Measured properties

Researchers measured CuO and found that its formation enthalpy is -155.25 kJ/mol.

Researchers measured C (Fd-3m, diamond, 298 K) and found that its formation enthalpy is 1.887 kJ/mol.

When ZnS (cubic, 298 K) is measured, the formation enthalpy is -205.2 kJ/mol.

When V3O5 (298 K) is measured, the formation enthalpy is -1942.7 kJ/mol.

Researchers measured Al2O3(H2O)3 (bayerite, 298 K) and found that its formation enthalpy is -2576.5 kJ/mol.

When Al0.1Ni0.9 (Ni solid solution, 298 K) is measured, the formation enthalpy is -15.3 kJ/mol.

Researchers measured Al2O3 and found that its formation enthalpy is -1667.8 kJ/mol.

When Na2Al2Si3O10(H2O)2 (natrolite, 298 K) is measured, the formation enthalpy is -5728 kJ/mol.

Researchers measured ThS (298 K) and found that its formation enthalpy is -399.6 kJ/mol.

When Na2Ca3Si6O16 (298 K) is measured, the formation enthalpy is -8363.8 kJ/mol.

Researchers measured SrC2 (tetragonal, 298.15 K) and found that its formation enthalpy is -75 kJ/mol.

Researchers measured FeN0.91 (approximate value) and found that its formation enthalpy is -50 kJ/mol.

Researchers measured Re2O7 (Pmma, 298 K) and found that its formation enthalpy is -1263.1 kJ/mol.

Researchers measured Al9Cr4 (γ4) and found that its formation enthalpy is -207 kJ/mol.

When ZrCl4 (298 K) is measured, the formation enthalpy is -982 kJ/mol.

Researchers measured Ca2SiO4 (olivine, 298 K) and found that its formation enthalpy is -2328.4 kJ/mol.